Measured properties

compound & method & elastic constant C33 [GPa] \\
\hline
Mg2SiO4 (wadsleyite, adiabatic, 298 K) & experiment & 273 \\
CdSe (298 K) & experiment & 83.6 \\
Dy (hexagonal, 4.2 K) & experiment & 85.2 \\
SiO2 (α (trigonal), 298 K) & experiment & 106.1 \\
ZnO (zincite, constant electric field, 298 K) & experiment & 209.5 \\
SiO2 (alpha quartz) & experiment & 107.1 \\
Be (adiabatic, 298 K) & experiment & 336.4 \\
Ag3AsS3 (proustite, 293 K) & experiment & 36.4 \\
SrMoO4 & experiment & 104.19 \\
LiCsSO4 (orthorhombic, 298 K) & experiment & 35.1 \\
Mg (P63/mmc, hcp, 240 K) & experiment & 62.81 \\
Sn (I41/amd, β (white tin), tetragonal, adiabatic, 301 K) & experiment & 88 \\
In (bct, 300 K) & experiment & 45.15 \\
MnF2 (P42/mnm, rutile) & experiment & 167.6 \\
In (bct, 77 K) & experiment & 50.8 \\
Y (hexagonal, 75 K) & experiment & 79.8 \\
AlN (film, c-axis oriented sputtered film, 298 K) & experiment & 370 \\
SiO2 (α-quartz) & experiment & 105.98 \\
Mg1.834Fe0.166SiO4 (olivine) & experiment & 249 \\
KMg3(AlSi3O10)(OH)2 (phlogopite) & experiment & 50 \\
Zn (hexagonal, 298 K) & experiment & 62.1 \\
ZnO (hexagonal) & experiment & 211 \\
Sn (I41/amd, white tin) & experiment & 96.65 \\
LiTaO3 (293 K) & experiment & 282.7 \\